Reported measurements

Ta (Im-3m, bcc, 298 K) by measurement -> resistivity 13.6 μΩ cm
W (bcc, 293 K) by measurement -> resistivity 5.7 μΩ cm
NiSi2 (film, approximate, metal on polysilicon, annealed 900 C) by measurement -> resistivity 50 μΩ cm
W0.901Re0.099 (powder-metallurgy alloy, composition converted from 10 wt% Re, 3000 K) by measurement -> resistivity 99.2 μΩ cm
TiAl3 (film, approximate value) by measurement -> resistivity 20 μΩ cm
U (ideal, residual resistivity subtracted, 273 K) by measurement -> resistivity 24.1 μΩ cm
Ag0.883Mg0.117 (2.91 wt% Mg, 298 K) by measurement -> resistivity 6.28 μΩ cm
Fe0.5Co0.5 (303 K) by measurement -> resistivity 5.78 μΩ cm
Co0.3NbS2 (3.8e+21 carriers per cm³) by measurement -> resistivity 350 μΩ cm
Cu0.890Al0.110 (alloy, 5 wt% Al, 293 K) by measurement -> resistivity 9.61 μΩ cm
Zn (along c) by measurement -> resistivity 6.1 μΩ cm
TiN (film, sputtered, -60 V bias, 2.7 GPa compressive stress) by measurement -> resistivity 45 μΩ cm
Ce (Fm-3m, fcc, 298 K) by measurement -> resistivity 77 μΩ cm
Mo64Ru16P20 (amorphous) by measurement -> resistivity 300 μΩ cm
W (Im-3m, bcc, 3500 K) by measurement -> resistivity 108.5 μΩ cm
Hf (as-deposited crystal bar, 0.7% Zr, 873 K) by measurement -> resistivity 106 μΩ cm